Values from experiment

formula	isomer shift (lab-measured) [mm/s]
Fe3O4 (Fd-3m, magnetite, octahedral B site, relative to stainless steel, for Fe, 300 K)	0.7
CuI (relative to ZnTe, 129I centre shift, for I)	-0.38
Li0.5Mg0.15Cr1.25Fe1.15O4 (ceramic, spinel, against alpha-Fe, octahedral B site, for Fe, 77 K)	0.42
Y (dilute 197Au impurity in the host lattice, against metallic gold, for Au)	7.6
Eu3O4 (151Eu, Eu3+ site, against Eu2O3, for Eu, 298 K)	0.6
FeS2 (Pnnm, marcasite, against 310 stainless steel, for Fe, 298 K)	0.48
Mn1.8Fe0.2Sb (relative to metallic iron, for Fe, 300 K)	0.5
Fe3(PO4)2(H2O)8 (vivianite, Fe2+ at M2 site, relative to room-temperature alpha-Fe, for Fe)	1.22